Reported measurements

| formula | defect level below the conduction band [eV], lab-measured |
|---|---|
| Ge (donor, thermal ionisation energy, for P) | 0.012 |
| Ge (shallow donor, ionisation energy, for P) | 0.013 |
| C (Fd-3m, film, diamond, donor, for P) | 0.57 |
| GaAs (donor, EL2, for As antisite on Ga) | 1 |
| GaP (neutral donor, P site, for O) | 0.9 |
| Si (for substitutional carbon-interstitial carbon pair (CsCi)) | 0.17 |